Experimental results

As measured, Au (film, at 700 nm) is found to have an extinction coefficient of 3.842.